Experimental results

composition & method & density [g/cm³] \\
\hline
Ag3AsS3 (proustite, printed as specific gravity) & experiment & 5.5 \\
Ce (electrolytic, 298 K) & experiment & 6.8 \\
CsNH2 & experiment & 3.7 \\
Ba4OCl6 (P63mc, directly measured density) & experiment & 4 \\
FeS2 (Pa-3, pyrite, from specific gravity, natural gem material) & experiment & 4.9 \\
WP & experiment & 12 \\
FeMn(WO4)2 (wolframite, synthetic) & experiment & 7.4 \\
TaC (cubic, theoretical) & experiment & 14 \\
WAl12 & experiment & 3.9 \\
Al (wire or rolled, 298 K) & experiment & 2.7 \\
CuTlS2 (I-42d, chalcopyrite, 298 K) & experiment & 6.1 \\
CaMg(CO3)2 (dolomite, specific gravity of mineral) & experiment & 2.8 \\
Ca2SiO4 (β (felite)) & experiment & 3.3 \\
NpF3 (P-3c1, LaF3 type) & experiment & 9.1 \\
TeO2 (amorphous) & experiment & 5.6 \\
Li2Se (cubic) & experiment & 2.9 \\